In the laboratory, GdCo12B6 (for Gd, 4 K) shows an ordered moment of 6.9 μB.